Bi6Zn2Ta4O21 (β, high-temperature form (H-BZT)) | experimental | unit cell a = 13.02 Å, b = 7.65 Å, c = 12.18 Å
CoCrFeMnNi (fcc) | experimental | unit cell a = 3.597 Å
CdEr4S7 (Y5S7 type) | experimental | unit cell a = 12.67 Å
Fe1.34Ti1.66O5 (pseudobrookite) | experimental | unit cell a = 9.8 Å, b = 10.011 Å, c = 3.741 Å
MnS (Fm-3m, NaCl type (B1), 130 K) | experimental | unit cell a = 5.192 Å
TiSb (P63/mmc, NiAs type, 298 K) | experimental | unit cell a = 4.103 Å, c = 6.284 Å
Dy6FeGe2S14 (hexagonal) | experimental | unit cell a = 9.771 Å, c = 5.769 Å
NiO (Fm-3m, halite, 298 K) | experimental | unit cell a = 4.168 Å